Laboratory data

Researchers measured MnSiO3 (rhodonite) and found that its melting point is 1273 °C. Researchers measured CaB2O4 (congruent) and found that its melting point is 1150 °C.